Measured properties

[experimental] ThSi2 (298 K): formation enthalpy = -41.6 kcal/mol
[experimental] MnS (298 K): formation enthalpy = -49.4 kcal/mol
[experimental] MgO (periclase, macrocrystalline, 298 K): formation enthalpy = -143.81 kcal/mol
[experimental] Fe2SiO4 (298 K): formation enthalpy = -344 kcal/mol
[experimental] BaCl2 (291 K): formation enthalpy = -205.28 kcal/mol
[experimental] SiO2 (β-cristobalite, 298 K): formation enthalpy = -216.1 kcal/mol
[experimental] Li2O: formation enthalpy = -140 kcal/mol
[experimental] BP (cubic, from violet phosphorus, 295 K): formation enthalpy = -29 kcal/mol
[experimental] Cr2(SO4)3 (298 K): formation enthalpy = -695.7 kcal/mol
[experimental] CoCO3 (298 K): formation enthalpy = -172.39 kcal/mol
[experimental] Na2Mg3Al2Si8O22(OH)2 (glaucophane): formation enthalpy = -2885.4 kcal/mol
[experimental] InSe (298 K): formation enthalpy = -28.2 kcal/mol
[experimental] Na2SO4 (298 K): formation enthalpy = -328.3 kcal/mol
[experimental] Al2O3(H2O)3 (298 K): formation enthalpy = -618.2 kcal/mol
[experimental] ZnSeO3 (298 K): formation enthalpy = -155.9 kcal/mol
[experimental] FeSi2 (β-lebeauite, 298 K): formation enthalpy = -19.4 kcal/mol